Laboratory data

NaI | measured | melting point 665 °C
Ru | measured | melting point 2300 °C
K3NbF8 (congruent) | measured | melting point 780 °C
Li2Si2O5 | measured | melting point 1030 °C
Cu2HgSiSe4 (congruent) | measured | melting point 928 °C
SbCl3 | measured | melting point 72 °C
CrSi2 (hexagonal) | measured | melting point 1500 °C
Be (polycrystal, hot pressed) | measured | melting point 1280 °C
CdSe | measured | melting point 1260 °C
SnI4 | measured | melting point 146 °C
HgTe | measured | melting point 660 °C
PbSO4 (salt dissociates near melting) | measured | melting point 1080 °C
NaSn2F5 | measured | melting point 299 °C
NO2NOS3O10 | measured | melting point 126 °C
Gd3Ga5O12 (garnet) | measured | melting point 1740 °C
AgReO4 | measured | melting point 430 °C
MoC (η, hexagonal) | measured | melting point 2600 °C
AgGaSe2 | measured | melting point 840 °C
Na2B6O10 (incongruent) | measured | melting point 768 °C
Au2Pb (incongruent (peritectic)) | measured | melting point 418 °C
PBr5 | measured | melting point 108 °C
SiO2 (crystalline) | measured | melting point 1710 °C
MoC (η, congruent) | measured | melting point 2550 °C
SrCO3 | measured | melting point 1490 °C
U5Ge3 | measured | melting point 1670 °C
LiNbO3 (Li/Nb = 0.95, Czochralski) | measured | melting point 1260 °C
Ga2PbGeSe6 (congruent) | measured | melting point 720 °C
Na3AlF6 | measured | melting point 1010 °C
Lu2SiO5 (C2/c, congruent) | measured | melting point 2150 °C
Na2UF6 (δ (formerly β3), hexagonal, incongruent) | measured | melting point 650 °C
MnTeO3 (powder, normal-pressure form, incongruent, melts with decomposition) | measured | melting point 850 °C
H2Se3O10 | measured | melting point 25 °C